Measured properties

V2O5 (powder, V 2p3/2, for V) | lab-measured | core-level binding energy 518.3 eV
K2TiF6 (2p3/2, for Ti) | lab-measured | core-level binding energy 462.1 eV
LiF (film, 1s, component of mixed surface layer on Li, LiFSI electrolyte, for Li) | lab-measured | core-level binding energy 56.1 eV
SrCrO4 (3d5/2, for Sr) | lab-measured | core-level binding energy 132.7 eV
Sm2O3 (O 1s, average of database entries, for O) | lab-measured | core-level binding energy 530.4 eV
Ga2O3 (C2/m, film, β, O 1s, as-deposited, oxygen-deficient, for O) | lab-measured | core-level binding energy 531 eV
Tb (5s, for Tb) | lab-measured | core-level binding energy 45.6 eV
Yb2(SO4)3 (4d5/2, for Yb) | lab-measured | core-level binding energy 187.4 eV
Yb (5p1/2, for Yb) | lab-measured | core-level binding energy 30.5 eV
CeO2 (1s, C 1s = 284.6 eV reference, for O) | lab-measured | core-level binding energy 529.1 eV
AlF1.7(OH)1.3(H2O)1 (powder, pyrochlore, F 1s, charge reference C 1s 285 eV, for F) | lab-measured | core-level binding energy 686.7 eV
Yb (4s, for Yb) | lab-measured | core-level binding energy 480.9 eV